Measured properties

In the laboratory, Al7N5O3 (21R, calculated from lattice parameters) shows a density of 3.31 g/cm³.